Values from experiment

As measured, ZrO2 (ceramic, structural zirconia ceramic) is found to have a Young's modulus of 200 GPa.

As measured, ZrH1.9 (ε, tetragonal, 300 to 700 K) is found to have a Young's modulus of 69 GPa.

MoS2 (two-dimensional sheet, error 100 GPa) was studied experimentally, and its Young's modulus equals 270 GPa.

CaF2 (polycrystal, Irtran 3, hot-pressed, 773 K) was studied experimentally, and its Young's modulus equals 96 GPa.

As measured, Sm (rhombohedral, as-cast metal) is found to have a Young's modulus of 55 GPa.

B4C was studied experimentally, and its Young's modulus equals 440 GPa.

Y (P63/mmc, α) was studied experimentally, and its Young's modulus equals 66 GPa.

As measured, SiC (β (cubic), bulk value) is found to have a Young's modulus of 466 GPa.

As measured, BaTiO3 (ceramic) is found to have a Young's modulus of 115 GPa.

Cu0.7Zn0.3 (298 K) was studied experimentally, and its Young's modulus equals 104 GPa.

Al2O3 (sapphire) was studied experimentally, and its Young's modulus equals 450 GPa.

Fe72.5Ga27.5 (Fm-3m, DO3, along [100]) was studied experimentally, and its Young's modulus equals 19 GPa.